compound & method & optical gap [eV] \\
\hline
TiO2 (P42/mnm, rutile) & experiment & 3.03 \\